As measured, GaAs (shallow donor, Ga site, for Si) is found to have a defect level below the conduction band of 0.0058 eV. As measured, Si (donor, interstitial, doped from melt, for Li) is found to have a defect level below the conduction band of 0.033 eV. As measured, Si (for di-interstitial) is found to have a defect level below the conduction band of 0.49 eV. As measured, Si (acceptor, for oxygen-vacancy pair (A center)) is found to have a defect level below the conduction band of 0.17 eV. Si (labelled D (electron trap), implanted impurity, for K) was studied experimentally, and its defect level below the conduction band equals 0.25 eV. Ge (acceptor, substitutional, triply negative charge state, for Pt) was studied experimentally, and its defect level below the conduction band equals 0.2 eV. Si (shallow donor, for As) was studied experimentally, and its defect level below the conduction band equals 0.054 eV. Si (double acceptor, near Si-SiO2 interface, B-implanted and electron-irradiated, for divacancy) was studied experimentally, and its defect level below the conduction band equals 0.21 eV. CdS (donor, on Cd site, approximate value, for In) was studied experimentally, and its defect level below the conduction band equals 0.03 eV. As measured, C (Fd-3m, diamond, for N) is found to have a defect level below the conduction band of 1.7 eV. As measured, Si (donor, substitutional, doped from melt, for Sb) is found to have a defect level below the conduction band of 0.039 eV. Ge (donor, for P) was studied experimentally, and its defect level below the conduction band equals 0.0126 eV. Si (dominant deep level after electron irradiation, for divacancy) was studied experimentally, and its defect level below the conduction band equals 0.41 eV. Si (-/0 transition, for Si interstitial) was studied experimentally, and its defect level below the conduction band equals 0.39 eV. As measured, MgO (donor, Fe2+/Fe3+ on Mg site, for Fe) is found to have a defect level below the conduction band of 3.3 eV. As measured, SiC (P63mc, 4H, single donor (+/0), originally assigned as acceptor, for W) is found to have a defect level below the conduction band of 1.43 eV.